As measured, Si (standard enthalpy of atomization at 298 K, 298 K) is found to have a cohesive energy of 456 kJ/mol.